composition & method & unit cell \\
\hline
HgBi2S4 (grumiplucite) & experiment & b = 4.05 Å \\
FeAl3 (θ, monoclinic) & experiment & a = 15.49 Å, b = 8.08 Å, c = 12.48 Å \\
Au0.47Mn0.53 (tetragonal, 47 at.% Au, 378 K) & experiment & c = 3.13 Å \\
NbO (ordered defect NaCl type) & experiment & a = 4.21 Å \\
Zn3(PO4)2(H2O)4 (hopeite) & experiment & a = 10.66 Å, b = 18.36 Å, c = 5.04 Å \\
K4Fe(CN)6(H2O)3 (monoclinic) & experiment & a = 9.38 Å, b = 16.84 Å, c = 9.4 Å \\
CePr2S4 (I-43d, Th3P4 type) & experiment & a = 8.57 Å \\
K4C60 (I4/mmm, bct) & experiment & a = 11.89 Å, c = 10.77 Å \\